## C (diamond, approximate value)
Measured results
cohesive energy: 7.4 eV per atom

## Ge
Measured results
cohesive energy: 3.86 eV per atom

## K2O (atomization enthalpy at 298 K, from measured heats, 298 K)
Measured results
cohesive energy: 2.73 eV per atom

## K (Im-3m, bcc, 298 K)
Measured results
cohesive energy: 0.84 eV per atom

## LiI
Measured results
cohesive energy: 2.8 eV per atom

## CsF
Measured results
cohesive energy: 3.56 eV per atom

## Pd (fcc)
Measured results
cohesive energy: 3.91 eV per atom

## NiI2
Measured results
cohesive energy: 2.48 eV per atom